Measured properties

According to lab measurements, SiO2 (α-cristobalite) has an elastic constant C44 of 67 GPa.
According to lab measurements, KCl (Fm-3m, rocksalt) has an elastic constant C44 of 6.29 GPa.
According to lab measurements, Y3Ga5O12 has an elastic constant C44 of 90.4 GPa.
In the laboratory, RbF (Fm-3m, rock-salt) shows an elastic constant C44 of 9.5 GPa.
In the laboratory, H2O (P63/mmc, ice Ih, 257 K) shows an elastic constant C44 of 3.01 GPa.
According to lab measurements, AlSb (F-43m, zinc blende, 300 K) has an elastic constant C44 of 40.76 GPa.
In the laboratory, Al2O3 (300 K) shows an elastic constant C44 of 146.7 GPa.
In the laboratory, RbI (180 K) shows an elastic constant C44 of 2.84 GPa.
According to lab measurements, PbMoO4 (wulfenite, 298 K) has an elastic constant C44 of 26.7 GPa.
In the laboratory, NH4Cl (Pm-3m, CsCl type, hypersonic, about 18 GHz, 300 K) shows an elastic constant C44 of 8.791 GPa.
According to lab measurements, CdTe (F-43m, zincblende, 300 K) has an elastic constant C44 of 20.44 GPa.
In the laboratory, Au (cubic) shows an elastic constant C44 of 42.1 GPa.
According to lab measurements, PbS (298 K) has an elastic constant C44 of 27.2 GPa.
In the laboratory, AgCl (Fm-3m, NaCl type, 300 K) shows an elastic constant C44 of 6.24 GPa.
According to lab measurements, BaF2 (cubic) has an elastic constant C44 of 24.9 GPa.
In the laboratory, CdTe (77 K) shows an elastic constant C44 of 19.6 GPa.
According to lab measurements, CsC8 (stage-1, from TA phonon dispersion slope, 295 K) has an elastic constant C44 of 3.07 GPa.
In the laboratory, GaPO4 (low-temperature form, point group 32, 298 K) shows an elastic constant C44 of 37.66 GPa.
According to lab measurements, SiC (hexagonal) has an elastic constant C44 of 169 GPa.
In the laboratory, K (isothermal, 83 K) shows an elastic constant C44 of 2.63 GPa.
According to lab measurements, Fe2SiO4 (fayalite (olivine), 298 K) has an elastic constant C44 of 32.3 GPa.
In the laboratory, Th (Fm-3m, α, fcc, adiabatic, 300 K) shows an elastic constant C44 of 47.9 GPa.
According to lab measurements, Si3N4 (P63/m, β) has an elastic constant C44 of 124 GPa.
In the laboratory, Si (Fd-3m, diamond, p-type, 410 ohm cm, 298 K) shows an elastic constant C44 of 79.62 GPa.
According to lab measurements, NiO has an elastic constant C44 of 105 GPa.
According to lab measurements, Li (Im-3m, bcc) has an elastic constant C44 of 9.6 GPa.
In the laboratory, ZnS (F-43m, zinc blende) shows an elastic constant C44 of 46.3 GPa.
In the laboratory, LiNbO3 (trigonal, constant electric field) shows an elastic constant C44 of 60 GPa.
According to lab measurements, MgO(Al2O3)2.61 (Fd-3m, spinel) has an elastic constant C44 of 158 GPa.
In the laboratory, ZnO (P63mc, zincite) shows an elastic constant C44 of 44.8 GPa.
According to lab measurements, CsH2AsO4 (tetragonal) has an elastic constant C44 of 6.66 GPa.
According to lab measurements, Al2O3 (R-3c, corundum, 600 K) has an elastic constant C44 of 139.2 GPa.